Measured properties

Experiment gives Si (chemical diffusion, for H, 1363 to 1473 K) a diffusion prefactor D0 of 0.0094 cm²/s.
Experiment gives Fe0.975Sb0.025 (polycrystal, for Fe, 1169 to 1370 K) a diffusion prefactor D0 of 0.51 cm²/s.